Laboratory data

In the laboratory, AlN (hexagonal) shows a Knoop hardness of 12 GPa. According to lab measurements, Cr2O3 (R-3c, corundum) has a Knoop hardness of 29 GPa. In the laboratory, SiC (ceramic, 2000 g load, mixed 4H/6H, powder with 0.38 wt% O) shows a Knoop hardness of 21.1 GPa. According to lab measurements, C (Fd-3m, (111) face, diamond, 1273 K) has a Knoop hardness of 31 GPa. According to lab measurements, Si3N4 (load 0.05 kgf) has a Knoop hardness of 17 GPa. According to lab measurements, Al2O3 (ceramic, 1 kg load, fine-grained cutting tool, 298 K) has a Knoop hardness of 15.2 GPa. In the laboratory, HfO2 shows a Knoop hardness of 9.5 GPa. According to lab measurements, Al6Si2O13 (ceramic, mullite, grain-growth annealed (M-80), load 2.94 N) has a Knoop hardness of 10.4 GPa. According to lab measurements, SiC (ceramic, 100 g load, mixed 4H/6H, powder with 0.6 wt% O) has a Knoop hardness of 28.38 GPa. According to lab measurements, SiC (P63mc, 6H) has a Knoop hardness of 19 GPa. In the laboratory, CeB6 ((100) face, load 1960 mN, along [010]) shows a Knoop hardness of 18.98 GPa. In the laboratory, SiC (ceramic, 2000 g load, mixed 4H/6H, powder with 0.6 wt% O) shows a Knoop hardness of 21.09 GPa. In the laboratory, Ni (Fm-3m, fcc, minimum over indenter orientations and crystal faces) shows a Knoop hardness of 0.72 GPa. In the laboratory, SiC (ceramic, α, load 137.29 N, pressureless sintered, 3.10 g/cm3) shows a Knoop hardness of 15.5 GPa. According to lab measurements, C (Fd-3m, diamond) has a Knoop hardness of 69.6 GPa. In the laboratory, MgO (polycrystal, minimum versus grain size, 30 um grains, 0.5 kg load, 298 K) shows a Knoop hardness of 7 GPa. In the laboratory, SiC (ceramic, 500 g load, mixed 4H/6H, powder with 3.36 wt% O, 3.15 g/cm3) shows a Knoop hardness of 20.96 GPa. In the laboratory, C (diamond) shows a Knoop hardness of 90 GPa. According to lab measurements, MgO (298 K) has a Knoop hardness of 8.5 GPa. According to lab measurements, SiC (ceramic, mixed 4H and 6H, 2000 g load, 1.5 wt% C added, about 0.6 wt% O in powder) has a Knoop hardness of 21.09 GPa. According to lab measurements, Si has a Knoop hardness of 9.5 GPa. According to lab measurements, GaAs (F-43m, film, zincblende, Te-doped n-type epitaxial) has a Knoop hardness of 6.4 GPa. In the laboratory, AlN (P63mc, (0001) face, wurtzite, approximate value) shows a Knoop hardness of 12 GPa. In the laboratory, Si shows a Knoop hardness of 14 GPa.